Values from experiment

As measured, CaCO3 (R-3c, calcite) is found to have a heat capacity of 86.5 J/(mol K).

As measured, LiYF4 is found to have a heat capacity of 136 J/(mol K).

As measured, MgSO4 (298 K) is found to have a heat capacity of 95.6 J/(mol K).

As measured, P (white, 298.16 K) is found to have a heat capacity of 23.54 J/(mol K).

As measured, WB (298.16 K) is found to have a heat capacity of 33.52 J/(mol K).

Zn(NO3)2(H2O)6 (solid) was studied experimentally, and its heat capacity equals 475 J/(mol K).

As measured, Cu (historical 1819 data) is found to have a heat capacity of 25.2 J/(mol K).

Cd (approximate value, 294 K) was studied experimentally, and its heat capacity equals 25.9 J/(mol K).

As measured, Te (rhombohedral, 300 K) is found to have a heat capacity of 25.6 J/(mol K).

As measured, CuBr (298 K) is found to have a heat capacity of 54.7 J/(mol K).

As measured, SiO2 (α-quartz) is found to have a heat capacity of 44.46 J/(mol K).

As measured, IrO2 (298 K) is found to have a heat capacity of 57.3 J/(mol K).

Ni (polycrystal, mean over 0-100 C, 273 to 373 K) was studied experimentally, and its heat capacity equals 27 J/(mol K).

As measured, Os (293 to 371 K) is found to have a heat capacity of 24.8 J/(mol K).

As measured, CuBr is found to have a heat capacity of 55 J/(mol K).

Nd (P63/mmc, α, double close-packed hexagonal, 298 K) was studied experimentally, and its heat capacity equals 27.41 J/(mol K).

SrCO3 was studied experimentally, and its heat capacity equals 89.46 J/(mol K).

As measured, TlF (298 K) is found to have a heat capacity of 54.77 J/(mol K).

As measured, Au (bulk) is found to have a heat capacity of 25.4 J/(mol K).

As measured, UO2.3333 (α, 298.15 K) is found to have a heat capacity of 71.42 J/(mol K).

As measured, Mg (from polynomial fit to data, 298.15 K) is found to have a heat capacity of 24.875 J/(mol K).

As measured, Cu2O (printed as molar C_V, 298 K) is found to have a heat capacity of 63.6 J/(mol K).

As measured, KI (Fm-3m) is found to have a heat capacity of 52.98 J/(mol K).

As measured, NH4I (Fm-3m, rock-salt (B1), 298 K) is found to have a heat capacity of 81.7 J/(mol K).

B2O3 (crystalline, 298 K) was studied experimentally, and its heat capacity equals 62.8 J/(mol K).

CaAl4O7 (298 K) was studied experimentally, and its heat capacity equals 198.2 J/(mol K).

Fe (α, 298 K) was studied experimentally, and its heat capacity equals 25.19 J/(mol K).

As measured, Cu (273 to 373 K) is found to have a heat capacity of 24 J/(mol K).

Ta (at STP) was studied experimentally, and its heat capacity equals 25.7 J/(mol K).

As measured, Ti (polycrystal, commercially pure, 323 K) is found to have a heat capacity of 25.3 J/(mol K).

Li4SiO4 (300 K) was studied experimentally, and its heat capacity equals 163.6 J/(mol K).

Na (273 K) was studied experimentally, and its heat capacity equals 27.8 J/(mol K).